Laboratory data

compound & method & ferroelectric Curie temperature [°C] \\
\hline
Ba0.85Ca0.15Ti0.9Zr0.1O3 (rhombohedral-tetragonal coexistence, with 0.04 wt% CeO2 added) & experiment & 90 \\
Ba0.95Ca0.05TiO3 (ceramic) & experiment & 113 \\
NaSr5TiNb9O30 & experiment & 157 \\
PbTiO3 (perovskite, tetragonal ferroelectric below Tc) & experiment & 493 \\
BaTiO3 (hexagonal, hexagonal phase quenched to room temperature) & experiment & -199 \\
(KNbO3)0.145(LiNbO3)0.081(BaNb2O6)0.774 (tetragonal tungsten bronze) & experiment & 466 \\
Pb3ZnNb2O9 (perovskite, relaxor, diffuse transition) & experiment & 150 \\
BaTiO3 (perovskite, tetragonal to cubic) & experiment & 130 \\
Ca2B6O11(H2O)5 (colemanite) & experiment & -6 \\
KNO3 (R3m, γ, on cooling from β phase, approximate) & experiment & 124 \\
(Pb(Mg0.3333Nb0.6667)O3)0.68(PbTiO3)0.32 (tetragonal to cubic) & experiment & 150 \\
BaTiO3 (cubic to tetragonal transition) & experiment & 132 \\
BiFeO3 (ceramic, rhombohedral, approximate) & experiment & 836 \\
PbTiO3 (tetragonal perovskite, approximate) & experiment & 490 \\
Ba0.9Sr0.1TiO3 & experiment & 95 \\
PbSc0.5Ta0.5O3 (perovskite, approximate, first-order transition) & experiment & 25 \\
Pb(Zr0.49Ti0.51)0.94Mn0.021Sb0.016Dy0.008W0.014O3 (P4mm, ceramic, tetragonal perovskite, at 1 kHz, heating) & experiment & 296 \\
Pb0.55Bi0.45Ti0.55Sc0.225Fe0.225O3 (ceramic, perovskite) & experiment & 440 \\
BaTiO3 (perovskite, first-order transition) & experiment & 120 \\
LiNbO3 (R3c, congruent composition) & experiment & 1140 \\
BaTiO3 (perovskite) & experiment & 118 \\
Ba0.95Ca0.05TiO3 (ceramic, with Co addition) & experiment & 105 \\
BaTiO3 (perovskite, tetragonal to cubic) & experiment & 117 \\
PbTiO3 (film, sol-gel film) & experiment & 490 \\
Bi2NbO5F & experiment & 30 \\
Pb0.988(Ti0.48Zr0.52)0.976Nb0.024O3 (ceramic, tetragonal perovskite) & experiment & 365 \\
BaTiO3 (perovskite, approximate, tetragonal to cubic) & experiment & 125 \\
(NH4)Fe(SO4)2(H2O)12 & experiment & -185 \\
Ca2B6O11(H2O)5 (colemanite, depends on purity) & experiment & -7 \\
BaBi2Nb2O9 (film, two-layered Aurivillius, pulsed laser ablated film) & experiment & 220 \\
KSr2Nb5O15 (tungsten bronze type) & experiment & 156 \\
Li0.91Ta0.73Ti0.36O3 (ceramic) & experiment & 358 \\